compound & method & volume thermal expansion coefficient [10⁻⁶/K] \\
\hline
Zr (α, 873 K) & experiment & 28.46 \\
Al2O3 (crystalline, 298 K) & experiment & 16 \\
SiO2 (P42/mnm, stishovite, assessed from experimental data, 298 K) & experiment & 13.96 \\
Zr2(WO4)(PO4)2 (60 to 300 K) & experiment & -14 \\
Ca2Al2SiO7 (gehlenite, 1073 K) & experiment & 26 \\
H2O (ice, near the melting point, not room temperature) & experiment & 165 \\
FeTiO3 (R-3, ilmenite, 300 K) & experiment & 27.9 \\
VOCl (Pmmn, FeOCl type, 78 to 300 K) & experiment & 37 \\
Rb (273 to 311 K) & experiment & 270 \\
Fe3Al2(SiO4)3 (Ia-3d, almandine garnet, from polynomial fit to volume data, 25-800 °C, 273 K) & experiment & 18 \\
MgAl2O4 (Fd-3m, spinel, natural spinel, 943 K) & experiment & 28.9 \\
Tl (β, cubic) & experiment & 124 \\